Values from experiment

Q: What bond length has been measured for FeCr2O4 (Fd-3m, spinel, tetrahedral A site, for Fe-O)?
A: 2 Å.

Task: give the experimental result for Ba (bcc, derived from lattice constant, for Ba-Ba).
Answer: bond length 4.4 Å

Q: What bond length has been measured for ZrCl4 (P2/c, shortest of three Zr-Cl distances, terminal Cl(2), for Zr-Cl)?
A: 2.3 Å.

Q: What bond length has been measured for Mg2Sn (Fm-3m, fluorite, for Mg-Sn)?
A: 2.9 Å.

Task: give the experimental result for Tb2O3 (Ia-3, Mn2O3 type, mean distance, six-coordinate metal, for Tb-O).
Answer: bond length 2.3 Å

Q: What bond length has been measured for Co2SnO4 (Fd-3m, spinel, for Co-O)?
A: 2.1 Å.

Task: give the experimental result for Ge0.77Si0.23 (amorphous, hydrogenated alloy (a-Ge-Si:H), for Ge-Ge).
Answer: bond length 2.5 Å

Q: What bond length has been measured for CaMgSiO4 (monticellite (olivine), mean of 4 bonds, T site, for Si-O)?
A: 1.6 Å.